Reported measurements

Fe4(P2O7)3 (3p, C 1s reference at 285 eV, for Fe) by measurement -> core-level binding energy 55 eV
Pd (3d3/2, for Pd) by measurement -> core-level binding energy 340.6 eV
TiO2 (film, Ti 2p, component in surface passive film, for Ti) by measurement -> core-level binding energy 458.5 eV
SiO2 (Si 2p, for Si) by measurement -> core-level binding energy 103.7 eV
Cs7O (5p3/2, Cs in Cs11O3 cluster, for Cs) by measurement -> core-level binding energy 11.5 eV
KOsO3N (4f7/2, for Os) by measurement -> core-level binding energy 58.7 eV
B (1s, relative to vacuum level, for B) by measurement -> core-level binding energy 191 eV
Ho (4d3/2, for Ho) by measurement -> core-level binding energy 160 eV